Measured properties

According to lab measurements, GaAs (donor, for Se, 4 K) has a defect level below the conduction band of 0.0059 eV. According to lab measurements, Si (single donor, substitutional, for Sb) has a defect level below the conduction band of 0.04277 eV. In the laboratory, Ge (donor, for Sb) shows a defect level below the conduction band of 0.0096 eV. In the laboratory, Si (acceptor, doubly negative vacancy V(2-) level, for vacancy) shows a defect level below the conduction band of 0.11 eV. According to lab measurements, Si (donor, for Bi) has a defect level below the conduction band of 0.0706 eV. According to lab measurements, Si (singly negative charge state, electron-irradiated, for divacancy) has a defect level below the conduction band of 0.413 eV. In the laboratory, Si (donor, shallower level, shifts lower with longer anneal, for oxygen thermal donor) shows a defect level below the conduction band of 0.06 eV. According to lab measurements, In0.53Ga0.47As (film, single acceptor, electron trap, Rh on cation site, for Rh) has a defect level below the conduction band of 0.38 eV. According to lab measurements, Si (acceptor, deep, for Au) has a defect level below the conduction band of 0.55 eV. In the laboratory, Si (donor, for Pt-H related complex) shows a defect level below the conduction band of 0.5 eV. According to lab measurements, Si (donor, approximate, onset of photo-ionization continuum, for P, 20 K) has a defect level below the conduction band of 0.045 eV. In the laboratory, Si (acceptor, substitutional, for Mn) shows a defect level below the conduction band of 0.43 eV.